Experimental results

As measured, Ti is found to have a work function of 4.1 eV.
As measured, La2O3 (apparent, from Richardson plot) is found to have a work function of 3.18 eV.
As measured, Sr (polycrystal, averaged literature data) is found to have a work function of 2.35 eV.
Tb was studied experimentally, and its work function equals 3.1 eV.
As measured, BaB6 is found to have a work function of 3.45 eV.
As measured, Pd (Fm-3m, fcc (A1)) is found to have a work function of 4.99 eV.
W ((112) face, from Richardson plot) was studied experimentally, and its work function equals 4.65 eV.
As measured, W ((123) face) is found to have a work function of 4.5 eV.
Yb2O3 (apparent (Richardson) work function) was studied experimentally, and its work function equals 2.75 eV.
As measured, Au is found to have a work function of 5.35 eV.
As measured, LaB6 ((111) face, Richardson work function, 1300 to 1950 K) is found to have a work function of 2.85 eV.
As measured, TiC (1400 K) is found to have a work function of 3.74 eV.
As measured, TaSi2 (298 K) is found to have a work function of 4.31 eV.
Si (Fd-3m, diamond, n-type) was studied experimentally, and its work function equals 4.85 eV.
As measured, W (polycrystal, average for polycrystalline surface) is found to have a work function of 4.5 eV.
Mo was studied experimentally, and its work function equals 4.28 eV.
As measured, Si ((100) face, 2x1 reconstructed surface) is found to have a work function of 4.9 eV.
LaB6 (thermionic electron-gun filament) was studied experimentally, and its work function equals 2.4 eV.
As measured, Cd (hcp) is found to have a work function of 4.1 eV.
As measured, TiN (approximate value) is found to have a work function of 4.5 eV.
As measured, Fe ((100) face, α) is found to have a work function of 4.67 eV.
As measured, Rb (average over several experimental determinations) is found to have a work function of 2.16 eV.
As measured, Fe (Fm-3m, γ, fcc, above about 910 C transition) is found to have a work function of 4.23 eV.
Cs (average of reported values) was studied experimentally, and its work function equals 1.93 eV.